Laboratory data

W | measured | Young's modulus 400 GPa
Al2O3 (density 3.7 g/cm3, not fully dense) | measured | Young's modulus 300 GPa
Mo (bcc, derived from single-crystal elastic constants, along [100]) | measured | Young's modulus 380 GPa
TiC (Fm-3m, ceramic, NaCl type, hot pressed, porosity below 2%, 296 K) | measured | Young's modulus 439 GPa
InAs (F-43m, zincblende, along [100]) | measured | Young's modulus 51.4 GPa
ZrC (ceramic, 1273 K) | measured | Young's modulus 352 GPa
MgAl2O4 (Fd-3m, ceramic, spinel, 1273 K) | measured | Young's modulus 210 GPa
Mg (static, 99.80% purity, 293 K) | measured | Young's modulus 43 GPa
Cu3Sn (intermetallic grain in 78Bi-14Cu-8Sn solder) | measured | Young's modulus 141 GPa
Ti2AlN (ceramic, approximate; hot pressed at 1300 C, about 96% Ti2AlN with minor Ti3Al, TiN, Ti3AlN) | measured | Young's modulus 235 GPa
C (graphite, whisker, along its axis) | measured | Young's modulus 690 GPa
Fe (Im-3m, bcc, 293 K) | measured | Young's modulus 196 GPa
Cd (273 K) | measured | Young's modulus 62.76 GPa
Al2O3 (ceramic, 99.9% purity, 3.92 g/cm3, grain size 3 um) | measured | Young's modulus 386 GPa
SiC (ceramic, pressureless sintered, density 3.15 g/cm3) | measured | Young's modulus 410 GPa
B (listed as reinforcing material) | measured | Young's modulus 400 GPa
RbCl (Fm-3m, polycrystal, NaCl structure, Voigt-Reuss-Hill average of single-crystal constants, 298 K) | measured | Young's modulus 19.73 GPa
Si3N4 (P31c, polycrystal, α) | measured | Young's modulus 340 GPa
Zr (commercially pure) | measured | Young's modulus 94 GPa
Si (Fd-3m, diamond) | measured | Young's modulus 150 GPa
Al2O3 (sapphire) | measured | Young's modulus 385 GPa
Ti (hcp, average) | measured | Young's modulus 116 GPa
Si3N4 (ceramic, hot isostatically pressed, approximate) | measured | Young's modulus 310 GPa
Al2O3 (R-3c, ceramic, corundum, 0% porosity, 298 K) | measured | Young's modulus 391 GPa
Al2O3 (polycrystal, trigonal, 293 K) | measured | Young's modulus 402 GPa
Pt | measured | Young's modulus 164 GPa
In (face-centred tetragonal) | measured | Young's modulus 10.8 GPa
Ti3Al (α2) | measured | Young's modulus 146 GPa
SiO2 (quartz, 0° X-cut, along a) | measured | Young's modulus 80 GPa
Pd (polycrystal, 298 K) | measured | Young's modulus 121.21 GPa
La55Al25Ni20 (amorphous, bulk metallic glass) | measured | Young's modulus 34 GPa
SiO2 (amorphous, fused silica, average value, 298 K) | measured | Young's modulus 69 GPa